Laboratory data

According to lab measurements, Au (cold worked, 293 K) has a resistivity of 2.35 μΩ cm. According to lab measurements, Ag (Fm-3m, fcc, bulk, 99.999% pure or purer, 273.15 K) has a resistivity of 1.467 μΩ cm. In the laboratory, Pb (electrical conductivity, 300 K) shows a resistivity of 20 μΩ cm. In the laboratory, U (polycrystal, 78.2 K) shows a resistivity of 11 μΩ cm. According to lab measurements, CoSi2 (Fm-3m, fluorite) has a resistivity of 14 μΩ cm. According to lab measurements, Fe3O4 (298 K) has a resistivity of 3960 μΩ cm. In the laboratory, BaRuO3 (film, 4H, epitaxial film on (111) SrTiO3, in the basal plane, 298 K) shows a resistivity of 810 μΩ cm. According to lab measurements, Zr0.73Mo0.27 (amorphous, film) has a resistivity of 155 μΩ cm. In the laboratory, W (293 K) shows a resistivity of 5.47 μΩ cm. According to lab measurements, Ru (P63/mmc, hcp, along c, 1600 K) has a resistivity of 38.5 μΩ cm. In the laboratory, Ir (fcc, 293 K) shows a resistivity of 5.32 μΩ cm. According to lab measurements, Be (ideal, residual resistivity subtracted, 273 K) has a resistivity of 2.71 μΩ cm. In the laboratory, Bi (373 K) shows a resistivity of 160.2 μΩ cm. In the laboratory, Fe (conductivity, rounded to integer) shows a resistivity of 10 μΩ cm. In the laboratory, Mg (P63/mmc, hcp, along a) shows a resistivity of 4.53 μΩ cm. According to lab measurements, La1.88Sr0.12CuO4 (in the basal plane, 300 K) has a resistivity of 900 μΩ cm. According to lab measurements, ZrN (cubic) has a resistivity of 21.1 μΩ cm. According to lab measurements, YBa2Cu3O6.9 (normal state, Tc 89.7 K, in the basal plane, 100 K) has a resistivity of 140 μΩ cm. In the laboratory, Zr (soft, 293 K) shows a resistivity of 41 μΩ cm. According to lab measurements, Mg (cph) has a resistivity of 3.9 μΩ cm. In the laboratory, Cu (printed as electrical conductivity, 273 K) shows a resistivity of 1.55 μΩ cm. In the laboratory, Li (residual resistivity subtracted, 80 K) shows a resistivity of 0.995 μΩ cm. According to lab measurements, Fe (99.98% pure, 293 K) has a resistivity of 10 μΩ cm. According to lab measurements, NiSi2 (film, Ni on polysilicon, annealed 900 C in vacuum or H2, 298 K) has a resistivity of 50 μΩ cm. According to lab measurements, Ni0.758Fe0.219Mo0.023 (75.5Ni-20.8Fe-3.7Mo by weight, slowly cooled) has a resistivity of 55 μΩ cm. In the laboratory, Ca65Al35 (amorphous, metallic glass) shows a resistivity of 582 μΩ cm. According to lab measurements, HfB2 (hexagonal) has a resistivity of 9 μΩ cm. According to lab measurements, K (314.25 K) has a resistivity of 7.54 μΩ cm. In the laboratory, K3C60 (polycrystal, at 60 GHz, approximate, 298 K) shows a resistivity of 5000 μΩ cm. In the laboratory, Ag (conductivity, bulk) shows a resistivity of 1.59 μΩ cm. In the laboratory, Ni (1200 K) shows a resistivity of 45.5 μΩ cm. According to lab measurements, Al (bulk) has a resistivity of 2.733 μΩ cm.